Measured properties

When CdSe (amorphous Si on cleaved CdSe, staggered gaps, with Si, Si's edge is higher) is measured, the size of the valence band offset is 1.2 eV.